Task: give the experimental result for FeSi2 (β, p-type, Al-doped, 300 K).
Answer: thermal conductivity 0.08 W/(cm K)

Q: What thermal conductivity has been measured for In (4 K)?
A: 8 W/(cm K).

Task: give the experimental result for Cd (along c, 373.2 K).
Answer: thermal conductivity 0.816 W/(cm K)

Task: give the experimental result for YBa2Cu3O7 (approximate value, 90 K).
Answer: thermal conductivity 0.125 W/(cm K)